Researchers measured B4C (rhombohedral) and found that its unit cell is a = 5.6 Å. When C0.9N0.1Sr2CuO5.35 (powder, M-1201 type, tetragonal, nominal starting composition, high-pressure synthesis) is measured, the unit cell is a = 3.9 Å, c = 7.48 Å. Researchers measured AsP (SnS type) and found that its unit cell is a = 10.7 Å, b = 3.51 Å, c = 4.45 Å. When Nd3Co13B2 (P6/mmm, 503 K) is measured, the unit cell is a = 5.12 Å, c = 10.9 Å. Researchers measured BaGa2GeSe6 (trigonal) and found that its unit cell is a = 10.01 Å. Researchers measured VC0.87 (Fm-3m, NaCl type) and found that its unit cell is a = 4.17 Å. Researchers measured AgPbSb3S6 (andorite VI (senandorite), orthorhombic) and found that its unit cell is b = 19.18 Å. Researchers measured Na5HI2O10(H2O)14 and found that its unit cell is a = 8.45 Å, b = 8.53 Å, c = 9.07 Å. Researchers measured PuSb (Fm-3m, NaCl type) and found that its unit cell is a = 6.24 Å. Researchers measured Pb(UO2)2V2O8(H2O)5 (curienite) and found that its unit cell is a = 10.42 Å, b = 8.49 Å, c = 16.41 Å. When ThTi2O6 (synthetic, calcined hydroxides) is measured, the unit cell is a = 9.81 Å, b = 3.8 Å, c = 7.03 Å. When Cu2Mn(CN)6 (perovskite) is measured, the unit cell is a = 10.14 Å. When Ti0.5Fe1.5O3 is measured, the unit cell is a = 5.05 Å, c = 14.03 Å. When Na21Mg(SO4)10Cl3 (dansite, pseudo-cubic) is measured, the unit cell is a = 15.9 Å. Researchers measured Zn0.78Mn0.22O (P63mc, wurtzite (B4)) and found that its unit cell is a = 3.28 Å, c = 5.26 Å. When CsBr (Pm-3m, CsCl type) is measured, the unit cell is a = 4.28 Å.